Cs4SnS4(H2O)3 (orthorhombic) | experimental | band gap 3.4 eV
CuLa3GeS7 (hexagonal, approximate value) | experimental | band gap 2.6 eV
GaP (0 K value from Varshni fit, 0 K) | experimental | band gap 2.3 eV
As2Te3 (amorphous, film) | experimental | band gap 0.8 eV
Zn0.9Mn0.1Se (E0 gap, from fit to two-LO-phonon resonance, resonant Raman scattering, 80 K) | experimental | band gap 2.8 eV
CdSe (P63mc, wurtzite, liquid-helium temperature where available) | experimental | band gap 1.8 eV
GaP0.45As0.55 (film, at direct-indirect crossover, epitaxial diode, electroluminescence, 300 K) | experimental | band gap 2.0 eV
BaTaO2N (Pm-3m, cubic perovskite) | experimental | band gap 1.8 eV
AlN (P63mc, wurtzite, direct, 300 K) | experimental | band gap 6.0 eV
Si (amorphous, 298 K) | experimental | band gap 1.8 eV
PbSe (Fm-3m, NaCl type, direct, approximate, optical absorption, 300 K) | experimental | band gap 0.3 eV
Cs2AgBiCl6 (indirect) | experimental | band gap 2.8 eV
GaN (P63mc, film, wurtzite, A valence band, strain-free, exciton energy plus binding energy, photoreflectance, 10 K) | experimental | band gap 3.5 eV
InAs (direct) | experimental | band gap 0.4 eV
K2Na2Sn3S8 (monoclinic) | experimental | band gap 2.4 eV
Si | experimental | band gap 1.1 eV
Gd2Ge2Se7 | experimental | band gap 1.4 eV
Sb2S3 (298 K) | experimental | band gap 1.7 eV
B4C (optical measurements) | experimental | band gap 2.1 eV
Sr2FeNbO6 (cubic double perovskite) | experimental | band gap 2.1 eV
CdSe (bulk, optical) | experimental | band gap 1.8 eV
Te (trigonal, 300 K) | experimental | band gap 0.3 eV
C60 (fullerite, electronic (transport) gap, HOMO-LUMO difference, UPS and inverse photoemission) | experimental | band gap 2.3 eV
Tl6SeI4 (indirect) | experimental | band gap 1.9 eV